- TaSi2 (593 to 1343 K): linear thermal expansion coefficient (experimental) 10.7 10⁻⁶/K
- YAlO3 (orthorhombic distorted perovskite, along a): linear thermal expansion coefficient (experimental) 9.5 10⁻⁶/K
- ZrO2 (ceramic, mean up to about 1000 C): linear thermal expansion coefficient (experimental) 10 10⁻⁶/K
- Al2O3 (sapphire, along a): linear thermal expansion coefficient (experimental) 5 10⁻⁶/K
- Ta (297 to 2477 K): linear thermal expansion coefficient (experimental) 8.25 10⁻⁶/K
- (ZrO2)0.97(Y2O3)0.03 (P42/nmc, tetragonal, along a, 298 to 873 K): linear thermal expansion coefficient (experimental) 9.34 10⁻⁶/K
- Al2O3 (α, in the basal plane, 273 to 800 K): linear thermal expansion coefficient (experimental) 7.15 10⁻⁶/K
- NaCl (Fm-3m, NaCl structure, 283 K): linear thermal expansion coefficient (experimental) 39.5 10⁻⁶/K
- Pt0.678Rh0.322 (293 to 1473 K): linear thermal expansion coefficient (experimental) 11.5 10⁻⁶/K
- PbS (298 K): linear thermal expansion coefficient (experimental) 20 10⁻⁶/K
- MgFeTaO5 (pseudobrookite, Cmcm setting, along b, 293 to 793 K): linear thermal expansion coefficient (experimental) 7.8 10⁻⁶/K
- U (α, along a, 800 K): linear thermal expansion coefficient (experimental) 47 10⁻⁶/K
- FeO: linear thermal expansion coefficient (experimental) 12 10⁻⁶/K
- Zr (P63/mmc, α (hcp), along c, 300 K): linear thermal expansion coefficient (experimental) 7.36 10⁻⁶/K
- Al6Si2O13 (ceramic, mullite, 298 to 773 K): linear thermal expansion coefficient (experimental) 4.6 10⁻⁶/K
- SrO (Fm-3m, rock salt): linear thermal expansion coefficient (experimental) 14.2 10⁻⁶/K
- Al2O3 (ceramic, 99.9% alumina, 298 to 1473 K): linear thermal expansion coefficient (experimental) 8.6 10⁻⁶/K
- Zn (polycrystal, chill-cast, mean over range, 293 to 693 K): linear thermal expansion coefficient (experimental) 38.7 10⁻⁶/K
- TaB2 (mean coefficient): linear thermal expansion coefficient (experimental) 7.9 10⁻⁶/K
- Pu (470 K): linear thermal expansion coefficient (experimental) 33.9 10⁻⁶/K
- K2SO4 (arcanite, along b, 298 K): linear thermal expansion coefficient (experimental) 32.25 10⁻⁶/K
- Ca (Fm-3m, fcc): linear thermal expansion coefficient (experimental) 21.6 10⁻⁶/K
- BeO (alpha, 373 K): linear thermal expansion coefficient (experimental) 5.35 10⁻⁶/K
- ZrO2 (tetragonal, along a): linear thermal expansion coefficient (experimental) 10.8 10⁻⁶/K